By experiment, one obtains for La2CuO4 (La2CuO4-delta, oxygen-deficient, delta not stated; strongly composition dependent) a Néel temperature of 200 K.